Values from experiment

[experimental] SiO2 (low cristobalite): unit cell = a = 4.96 Å, c = 6.92 Å
[experimental] BiAl3(PO4)2(OH)6 (waylandite): unit cell = c = 16.343 Å